Experimental results

Experiment gives BaTiO3 (approximate, cubic to tetragonal) a ferroelectric Curie temperature of 130 °C. Experiments find that LiNbO3 has a ferroelectric Curie temperature of 1230 °C. Experiment gives Pb2FeNbO6 (perovskite, relaxor, permittivity maximum) a ferroelectric Curie temperature of 112 °C. Experiment gives Li0.0582Na0.4559K0.4559Ba0.03Nb0.97Ti0.03O3 (ceramic, perovskite) a ferroelectric Curie temperature of 370 °C. Experiments find that SrBi2Ta2O9 has a ferroelectric Curie temperature of 310 °C. Experiment gives LiNbO3 (approximate, melt-grown) a ferroelectric Curie temperature of 1200 °C. Experiments find that BaTiO3 (ceramic, nanograin ceramic, grain size 8 nm, diffuse transition) has a ferroelectric Curie temperature of 118 °C. Experiment gives Bi0.33Ba0.2Pb0.47Fe0.33Zr0.2Ti0.47O3 (ceramic, perovskite, rhombohedral and tetragonal phases coexist) a ferroelectric Curie temperature of 270 °C. Experiment gives K0.5Bi0.5TiO3 (ceramic, relaxor, permittivity maximum at 1 MHz) a ferroelectric Curie temperature of 384 °C. Experiment gives Ca0.9K0.05Ce0.05Bi2Nb2O9 a ferroelectric Curie temperature of 868 °C. Experiments find that Bi2WO6 has a ferroelectric Curie temperature of 935 °C. Experiments find that KNbO3 (perovskite, cubic to tetragonal) has a ferroelectric Curie temperature of 434 °C.